Measured properties

Experiments find that Co (polycrystal, zero coverage limit, for O2, 298 K) has a heat of adsorption of 420 kJ/mol.
Experiment gives Pt ((111) face, molecular, initial, stronger of two states listed, for O2) a heat of adsorption of 37 kJ/mol.